Reported measurements

InAs | experimental | unit cell a = 6.05 Å
La1.9Sr0.1CuO4 (tetragonal) | experimental | unit cell a = 3.78 Å, c = 13.21 Å